{"formula": "Fe97N3 (α)", "source": "experimental", "saturation magnetisation [T]": 2.2}
{"formula": "Fe3O4 (magnetite, 298 K)", "source": "experimental", "saturation magnetisation [T]": 0.6}
{"formula": "Fe78Mo2B20 (amorphous, spontaneous polarisation, metallic glass, 298 K)", "source": "experimental", "saturation magnetisation [T]": 1.3}
{"formula": "Ni0.9Zn0.1Mn0.02Fe1.9O4 (ceramic, corrected to estimated X-ray density, 298 K)", "source": "experimental", "saturation magnetisation [T]": 0.493}